Laboratory data

compound & method & density [g/cm³] \\
\hline
KCl (Fm-3m) & experiment & 1.98 \\
PbF2 (300 K) & experiment & 7.79 \\
B (P42/nnm, α-tetragonal, possibly impurity-stabilised) & experiment & 2.31 \\
IF5 (273 K) & experiment & 3.75 \\